Measured properties

| formula | ferroelectric Curie temperature [K], lab-measured |
|---|---|
| Pb3Sc2WO9 (ceramic) | 261 |
| Gd2(MoO4)3 (first-order, tetragonal to orthorhombic on cooling) | 432 |
| PbTiO3 (tetragonal perovskite, approximate) | 740 |
| SrTiO3 (18O-exchanged (>97% 18O), approximate; normal 16O crystal stays paraelectric) | 24 |